Laboratory data

## NaSH (B22)
Experimental results
unit cell: a = 4.47 Å, c = 9.16 Å

## Tl4O3 (monoclinic)
Experimental results
unit cell: b = 3.473 Å